Experimental results

Measurements on Al2SiO4F1.9(OH)0.1 (at 589 nm, topaz, F content inferred from gamma index, least principal value, 298 K) yield a refractive index of 1.6143.

Measurements on Rb2Cd(SO4)2(H2O)6 (at 434 nm, least principal value) yield a refractive index of 1.4906.